Values from experiment

As measured, Mn(NH3)6(ClO4)2 (K2PtCl6 type) is found to have a unit cell of a = 11.58 Å.
As measured, BaFe(BP2O8(OH)) (triclinic) is found to have a unit cell of a = 5.339 Å, b = 8.018 Å, c = 8.344 Å.
As measured, Eu9.33(SiO4)6O2 (P63/m, powder, apatite) is found to have a unit cell of a = 9.472 Å, c = 6.905 Å.
Cu2FeGeTe4 (orthorhombic) was studied experimentally, and its unit cell equals a = 7.656 Å, b = 6.567 Å, c = 6.506 Å.
As measured, Co0.3335Ni0.3335Zn0.333SiO3 (orthopyroxene) is found to have a unit cell of a = 18.209 Å, b = 8.915 Å, c = 5.218 Å.
C60 (cubic, undoped fullerite) was studied experimentally, and its unit cell equals a = 14.17 Å.
As measured, GdMnO2.96 (orthorhombic perovskite, quenched from 1400 C in air) is found to have a unit cell of a = 5.31 Å, b = 5.84 Å, c = 7.43 Å.
NaOCN (R3m) was studied experimentally, and its unit cell equals a = 3.576 Å, c = 15.1 Å.
As measured, SiC (β, cF8) is found to have a unit cell of a = 4.37 Å.
As measured, UAl3 (Pm-3m, L1_2 (AuCu3 type)) is found to have a unit cell of a = 4.28 Å.
As measured, GaN (P63mc, film, wurtzite, anisotropically strained a-plane film, in-plane c, grown at 1065 C) is found to have a unit cell of c = 5.178 Å.
As measured, PbBi2S4 (galenobismutite, orthorhombic) is found to have a unit cell of c = 4.1 Å.
As measured, Ca6(Si2O7)(OH)6 (P3, jaffeite) is found to have a unit cell of a = 10.035 Å, c = 7.499 Å.
As measured, SmH2.45 (β (cubic, fluorite-derived), 300 K) is found to have a unit cell of a = 5.352 Å.
As measured, CsMnF3 (Pm-3m, cubic perovskite, metastable high-pressure phase) is found to have a unit cell of a = 4.331 Å.
As measured, NaMgF3 (Pm-3m, cubic perovskite, above 900 C) is found to have a unit cell of a = 3.96 Å.
Al2PO4(OH)3 (augelite) was studied experimentally, and its unit cell equals a = 13.074 Å, b = 7.969 Å, c = 5.091 Å.
Ca2GeS4 (orthorhombic) was studied experimentally, and its unit cell equals a = 13.607 Å.
As measured, CeHg (A2, possibly ordered as B2) is found to have a unit cell of a = 3.81 Å.
As measured, Se (hexagonal, chain, 299 K) is found to have a unit cell of a = 4.364 Å, c = 4.959 Å.
Pb(Co0.33Ta0.67)O3 (perovskite) was studied experimentally, and its unit cell equals a = 4.01 Å.
Mo3B2 (tetragonal) was studied experimentally, and its unit cell equals a = 6 Å, c = 3.1 Å.
As measured, Li0.6NbO2 (powder, hexagonal) is found to have a unit cell of a = 2.923 Å, c = 10.46 Å.
As measured, Fe0.945O (Fm-3m, wustite, NaCl type) is found to have a unit cell of a = 4.31 Å.
Cd(N3)2 (orthorhombic) was studied experimentally, and its unit cell equals a = 7.82 Å.
ThSe1.1 (Fm-3m, NaCl type, Se-rich phase limit) was studied experimentally, and its unit cell equals a = 5.867 Å.
As measured, Fe2O3 (maghemite) is found to have a unit cell of a = 8.32 Å.
As measured, AgHgSI (high-temperature orthorhombic) is found to have a unit cell of b = 8.47 Å.
As measured, EuGe2 (hexagonal, EuGe2 type) is found to have a unit cell of a = 4.102 Å, c = 4.995 Å.
Hg0.7Cr0.3Sr2CuO4.15 (powder, 1201) was studied experimentally, and its unit cell equals a = 3.845 Å, c = 8.683 Å.
TiO2 (P42/mnm, rutile, 873 K) was studied experimentally, and its unit cell equals a = 4.616 Å, c = 2.977 Å.
As measured, AmF4 (monoclinic) is found to have a unit cell of a = 12.54 Å, b = 10.52 Å, c = 8.2 Å.